Measured properties

| composition | standard entropy [J/(mol K)], experimental |
|---|---|
| Cr2O3 (298 K) | 81.1 |
| CaCl2 (298.15 K) | 114 |